Measured properties

Measurements on Sc2O3 (film, forward bias at 5 mA/cm2, amorphous/polycrystalline, deposited at 100 C on n-GaN with RF oxygen plasma) yield a breakdown field of 1.9 MV/cm.
Measurements on CaF2 yield a breakdown field of 3 MV/cm.
By experiment, one obtains for CaF2 (at 1060 nm, optical breakdown, 30 ps Nd:YAG laser pulses) a breakdown field of 14.44 MV/cm.
Measurements on SiC (P63mc, 6H, along c, 298 K) yield a breakdown field of 3 MV/cm.